Reported measurements

composition, source, density [g/cm³]
"As (specific gravity, water at 0 C = 1)", experimental, 5.63
TiO (fcc), experimental, 4.95
"ZrC (Fm-3m, NaCl type)", experimental, 6.36
Zn(HSeO3)2(H2O)4 (directly measured density), experimental, 2.68
Pu (monoclinic (α)), experimental, 19.74
"Cs3MnBr5 (I4/mcm, powder, Cs3CoCl5 type, X-ray density)", experimental, 3.95
"LiSrAlF6 (P-31c, Cr3+-doped laser crystal)", experimental, 3.42
"Pb3(CO3)2(OH)2 (hydrocerussite, calculated from unit cell)", experimental, 6.84
"SiO2 (quartz, printed as specific gravity)", experimental, 2.7
"Pb4FeSb6S14 (jamesonite, natural mineral, specific gravity)", experimental, 5.616
MgI2 (hexagonal), experimental, 4.43
"TiO2 (brookite, specific gravity)", experimental, 4.1
"ThO2 (Fm-3m, fluorite, theoretical density)", experimental, 10
Cr (Im-3m), experimental, 7.17
Tl3AsSe3, experimental, 7.83
"HBr(H2O)3 (Aea2, X-ray density, 211 K)", experimental, 2.06
"ErAlSi (I41/amd, powder, α-ThSi2 type, X-ray density)", experimental, 5.689
"KNa3Al4Si4O16 (P63, nepheline)", experimental, 2.679
"Zr (P63/mmc, hcp, 293 K)", experimental, 6.51
"Ba3Cu0.8Zn0.8Mn0.4Fe24O41 (P63/mmc, ceramic, Z-type hexaferrite, 298 K)", experimental, 5.33
"Ca3Al2(SiO4)3 (grossular garnet, 300 K)", experimental, 3.597
"Cs2Sn2S6 (triclinic, calculated from X-ray cell)", experimental, 3.78
"Na4Si4Se10 (orthorhombic, experimental density)", experimental, 3.47
Ca4MgAl4(PO4)6(OH)4(H2O)12 (montgomeryite), experimental, 2.52